Cu (solid-vapor, thin wires) | experimental | mean surface energy 1.7 J/m²
Al2O3 (γ) | experimental | mean surface energy 1.7 J/m²
Sn (tetragonal) | experimental | mean surface energy 0.6 J/m²
Cu (solid-vapor, high temperature) | experimental | mean surface energy 1.7 J/m²
Au (fcc, best value, extrapolated to 0 K, 0 K) | experimental | mean surface energy 1.6 J/m²
CeO2 (surface enthalpy, anhydrous surface, averaged over facets) | experimental | mean surface energy 1.2 J/m²
Ni | experimental | mean surface energy 1.9 J/m²
ZrO2 (1523 K) | experimental | mean surface energy 0.84 J/m²
NaCl (powder, sum of spreading pressure and solid-liquid surface tension) | experimental | mean surface energy 0.23 J/m²
Sn (in ultra high vacuum or helium) | experimental | mean surface energy 0.68 J/m²
Zn (solid-vapor, at the melting point) | experimental | mean surface energy 0.83 J/m²
Ta (2900 to 3060 K) | experimental | mean surface energy 2.5 J/m²
KCl (298 K) | experimental | mean surface energy 0.11 J/m²
MgO (in vacuum or inert atmosphere, 298 K) | experimental | mean surface energy 1 J/m²
Ag (solid at the bulk melting point) | experimental | mean surface energy 1.2 J/m²
Al (Fm-3m, polycrystal, fcc) | experimental | mean surface energy 1.1 J/m²
Cu (measurement temperature uncertain) | experimental | mean surface energy 1.7 J/m²
Ca(OH)2 (powder, internal surface energy, not surface free energy, 298 K) | experimental | mean surface energy 1.2 J/m²
Fe (1673 K) | experimental | mean surface energy 2.1 J/m²
Cu (solid-vapour, average over orientations, 1273 K) | experimental | mean surface energy 1.6 J/m²
Fe (γ, high temperature, printed temperature unit doubtful) | experimental | mean surface energy 2.1 J/m²
Al (Fm-3m, fcc) | experimental | mean surface energy 1.1 J/m²
NaCl (in vacuum or inert gas, 298 K) | experimental | mean surface energy 0.3 J/m²
Fe (crystal-vapor surface) | experimental | mean surface energy 1.9 J/m²